Experimental results

Experiments find that Ru2Si3 (Pbcn, orthorhombic Ru2Ge3 type, X-ray density) has a density of 6.95 g/cm³. Experiment gives Al2O3 (R-3c, corundum, given as specific gravity, 298 K) a density of 4.022 g/cm³.